Experimental results

compound, source, linear thermal expansion coefficient [10⁻⁶/K]
TiC (273 to 1548 K), measured, 8
"PbWO4 (I41/a, powder, scheelite, along c, 623 K)", measured, 24
SiC (1273 K), measured, 5
"HgCl (along c, 200 K)", measured, 0.3
KH2PO4 (along c), measured, 42
"VO2 (along c, 373 to 673 K)", measured, 21
"Mn (α, 600 K)", measured, 31
Al3Fe (500 K), measured, 15